Laboratory data

composition, source, bond length [Å]
"NbCl5 (terminal equatorial bond, dimeric solid, for Nb-Cl)", measured, 2.25
"CoUC2 (P4/nmm, for Co-C)", measured, 2.1
"CuClLaNb2O7 (Pbam, orthorhombic 2a x 2b x c superstructure, for Cu-O)", measured, 1.865
"YB2C2 (P-42c, tetragonal, for Y-C)", measured, 2.68
"W5Si3 (I4/mcm, W5Si3 type, tI32, for W-Si)", measured, 2.52
"HgI2 (tetrahedral metal coordination, for Hg-I)", measured, 2.788
"YOF (fluorite, metal-anion distance, O and F not distinguished, for Y-(O,F))", measured, 2.322
"KBH4 (Fm-3m, cubic, for K-B)", measured, 3.364
"Zn (P63/mmc, hcp, for Zn-Zn)", measured, 2.65
"Ba3Ge4C2 (within [C2]2- units, for C-C)", measured, 1.2
"SnCl2 (terminal Cl, for Sn-Cl)", measured, 2.67
"ZnBr2 (CdX2 type, for Zn-Br)", measured, 2.74